VF4 (298 K) by measurement -> formation enthalpy -1404 kJ/mol
(PbO)4PbSO4 by measurement -> formation enthalpy -1814 kJ/mol
B3O3H3 (boroxin, 298 K) by measurement -> formation enthalpy -1262 kJ/mol
CoSO4 (298 K) by measurement -> formation enthalpy -888.3 kJ/mol